composition	formation enthalpy (lab-measured) [kJ/mol]
AgGaS2 (298 K)	-302.8
Cu2S (298 K)	-79.5
GeO2 (298 K)	-580
CuF2 (monoclinic, 298 K)	-538.9
HfPt (crystal structure not reported)	-226.7
V2O5 (298 K)	-1558
Am2O3 (298 K)	-1690.4
BaSiF6	-2952
Be13U (298.15 K)	-163.6
Ca(OH)2 (portlandite, 298 K)	-985.8
Na2CO3 (298 K)	-1135.3
Co2S3 (298 K)	-213.5
KClO4 (Pnma, orthorhombic, 298 K)	-430.15
CrB2 (298.15 K)	-94.1
AlO(OH) (boehmite, 298 K)	-985.3
Gd2O3	-1818
PrSi2	-184.5
CuFeS2 (298 K)	-190.4
Ca2Al2SiO7 (gehlenite, 298.15 K)	-3985
SnO2	-590
MnCl2(H2O)4 (P21/c, monoclinic)	-1690.3
CaH2 (298 K)	-186.3
SbOCl (298.15 K)	-374
SrH2 (distorted PbCl2 type, 298 K)	-177.5
PbTe (cubic, 298 K)	-68.6
Mg(OH)2 (crystalline, 298 K)	-924.2
SiO2 (low cristobalite, 298.15 K)	-908.35
NiS2 (from rhombic sulfur, 298 K)	-140
FeCO3 (siderite, 298 K)	-753.8
Ag2S (β)	-29.43
V2O5 (orthorhombic, 298 K)	-1558
NH4F (P63mc, wurtzite type (B4), 298 K)	-467